By experiment, one obtains for Tb3Fe5O12 (Ia-3d, garnet, along [100], 196 K) a saturation magnetostriction of -10.3 10⁻⁶.

Measurements on Fe71.5Ga28.5 (DO3, value is (3/2) lambda100, rapidly cooled, along [100]) yield a saturation magnetostriction of 440 10⁻⁶.

Measurements on MgFe2O4 (spinel, 298 K) yield a saturation magnetostriction of -6 10⁻⁶.

By experiment, one obtains for Ni (Fm-3m, fcc, along [111]) a saturation magnetostriction of -24 10⁻⁶.

By experiment, one obtains for Fe80.8Al19.2 (along [100]) a saturation magnetostriction of 95 10⁻⁶.

Measurements on Yb3Fe5O12 (garnet, along [111], 298 K) yield a saturation magnetostriction of -4.5 10⁻⁶.

Measurements on Fe20Ni60B20 (amorphous) yield a saturation magnetostriction of 5 10⁻⁶.

Measurements on Li0.5Fe2.5O4 (inverse spinel, ordered, along [100], 77 K) yield a saturation magnetostriction of -28 10⁻⁶.